{"formula": "Y2O3 (cubic, X-ray density)", "source": "experimental", "density [g/cm³]": 5}
{"formula": "Na2B(OH)4Cl (teepleite)", "source": "experimental", "density [g/cm³]": 2.1}
{"formula": "Sb2Te3 (rhombohedral, 298 K)", "source": "experimental", "density [g/cm³]": 6.5}
{"formula": "UN (theoretical (full) density)", "source": "experimental", "density [g/cm³]": 14}